Values from experiment

Experiments find that EuB5.79C0.21 has a unit cell of a = 4.17 Å.

Experiment gives Rb3H(SeO4)2 (R-3m, 455 K) a unit cell of a = 6.118 Å, c = 22.674 Å.

Experiment gives Mg2SiO4 (forsterite) a unit cell of a = 5.99 Å, b = 4.78 Å, c = 10.26 Å.

Experiment gives Ce2S3 (body centered cubic) a unit cell of a = 8.636 Å.

Experiment gives Fe3O4 (Fd-3m, spinel, 298 K) a unit cell of a = 8.393 Å.

Experiments find that In2SnS4 (monoclinic, beta 109 deg cell) has a unit cell of a = 28.61 Å, b = 3.85 Å, c = 15.83 Å.

Experiments find that ZrRh3 (Pm-3m, Cu3Au type) has a unit cell of a = 3.921 Å.

Experiment gives Y2Fe14B (tetragonal) a unit cell of a = 8.75 Å, c = 12.04 Å.